Laboratory data

CuInS2 (film, chalcopyrite, p-type, AACVD-grown polycrystalline film) | measured | band gap 1.5 eV
CoAs3 (Im-3, polycrystal, skutterudite, approximate, thermal activation gap, hot-pressed, Hall coefficient vs temperature) | measured | band gap 0.2 eV
C (Fd-3m, diamond) | measured | band gap 5.3 eV
C (Fd-3m, diamond, indirect, 298 K) | measured | band gap 5.5 eV
CdIn2S4 (spinel, indirect, from photoconductivity peak, photoconductivity, 293 K) | measured | band gap 2.1 eV
SrSnO3 | measured | band gap 3.9 eV
Te (chain structure) | measured | band gap 0.3 eV
HgI2 (low temperature, exciton energy plus binding energy, exciton spectroscopy) | measured | band gap 2.4 eV
Dy2S3 | measured | band gap 2.9 eV
Ir3Si5 (approximate, undoped, from intrinsic conduction, high-temperature resistivity) | measured | band gap 1.2 eV
InSe (298 K) | measured | band gap 1.2 eV
KCl (Fm-3m, NaCl structure) | measured | band gap 8.5 eV
Cu2BaSnS4 (approximate experimental value) | measured | band gap 2.0 eV